Measured properties

composition	Curie-Weiss temperature (lab-measured) [K]
CdCr2O4 (Fd-3m, spinel)	-70
Ho (hexagonal, in the basal plane)	88
Tb0.037Y0.963	0
MnRh (approximate, 170 to 700 K)	-260